Values from experiment

Task: give the experimental result for MnTiO3 (298 K).
Answer: density 4.54 g/cm³

Q: What density has been measured for Cu2SiS3 (P63mc, wurtzite, high-temperature modification)?
A: 3.81 g/cm³.

Q: What density has been measured for K5Nd(SO4)4 (298 K)?
A: 3.34 g/cm³.

Task: give the experimental result for Na8Al6Si6O24Cl2 (sodalite).
Answer: density 2.28 g/cm³

Task: give the experimental result for SiC (whisker, typical value).
Answer: density 3.2 g/cm³

Task: give the experimental result for Cr3S4.
Answer: density 4.16 g/cm³

Q: What density has been measured for CaAl2Si2O8 (P6/mmm, dmisteinbergite)?
A: 2.747 g/cm³.

Task: give the experimental result for Ag2Te (II, cubic, X-ray density, 523 K).
Answer: density 7.986 g/cm³

Task: give the experimental result for (LaO)4Sn2S6 (orthorhombic, calculated from lattice parameters).
Answer: density 5.37 g/cm³

Task: give the experimental result for Be2C.
Answer: density 2.4 g/cm³

Task: give the experimental result for BaBiO3 (orthorhombic).
Answer: density 7.88 g/cm³

Task: give the experimental result for CeS.
Answer: density 5.93 g/cm³

Q: What density has been measured for MnS (alabandite, specific gravity)?
A: 4 g/cm³.

Q: What density has been measured for Li2ZnGe (P-3m1, low-temperature β, Li2ZnSi type, X-ray density)?
A: 3.77 g/cm³.

Q: What density has been measured for BeI2 (298 K)?
A: 4.33 g/cm³.

Task: give the experimental result for Hf (P63/mmc, hcp, 293 K).
Answer: density 13.28 g/cm³